The band gap is 1.32 eV for bismuth selenoiodide and 0.38 eV for bismuth tellurium iodide (BiTeI).